formula	Young's modulus (experimental) [GPa]
Au (along [100])	41
ZnO (P63mc, wurtzite, bulk, c-axis oriented, along c)	111
Ni0.51Ti0.49 (polycrystal, austenite, uniaxial loading, strain up to 0.001, 310 K)	61
BN (ceramic, hot-pressed, 5% porosity)	83
Si (film, polysilicon, deposited at 620 °C)	151
Ti2AlN (ceramic)	286
Al2O3 (whisker)	496
Co (polycrystal, 298 K)	200